Laboratory data

Researchers measured CaAl2Si2O8 (at 589 nm, anorthite, natural, An content probably slightly below 100, least principal value) and found that its refractive index is 1.6.
When K2Cr2O7 (at 589 nm, α, middle principal value) is measured, the refractive index is 1.7.
Researchers measured La (at 404.6 nm, in vacuum) and found that its refractive index is 1.3.
Researchers measured Na2HAsO4(H2O)12 (at 535 nm, least principal value) and found that its refractive index is 1.4.
When FeOOH (at 589 nm, goethite, greatest principal value) is measured, the refractive index is 2.4.
Researchers measured Ca5(BO3)2SiO4 (at 589 nm, least principal value) and found that its refractive index is 1.7.
When AgAsS2 (at 671 nm, biaxial phase formed on heating trechmannite, greatest principal value) is measured, the refractive index is 2.6.
When ThO2 (film, at 550 nm) is measured, the refractive index is 1.9.
Researchers measured FeSi2 (film, at 1549.8 nm, defect CsCl, metallic phase, epitaxial on Si) and found that its refractive index is 4.9.
Researchers measured TiO2 and found that its refractive index is 2.7.
Researchers measured LiYF4 (at 589.3 nm, along c) and found that its refractive index is 1.5.
Researchers measured Ag2S2O6(H2O)2 (at 589 nm, middle principal value) and found that its refractive index is 1.7.